Laboratory data

- Ni (for Au, 973 to 1348 K): diffusion prefactor D0 (measured) 0.02 cm²/s
- CaO (for Ca, 1273 to 1673 K): diffusion prefactor D0 (measured) 8.75e-08 cm²/s